compound, source, hole mobility [cm²/(V s)]
"SiC (F-43m, 3C, approximate)", lab-measured, 20
"Sn (grey, approximate)", lab-measured, 1000
"Cu2S (β, hexagonal chalcocite, 473 K)", lab-measured, 0.28
"Hg0.77Cd0.23Te (film, 8.5e+15 carriers per cm³, p-type, As-doped, MOCVD layer on GaAs, Hall, 77 K)", lab-measured, 606